{"formula": "Na4CaSi3O9 (298 K)", "source": "measured", "standard entropy [cal/(mol K)]": 74}
{"formula": "PtTe2 (P-3m1, 298 K)", "source": "measured", "standard entropy [cal/(mol K)]": 28.92}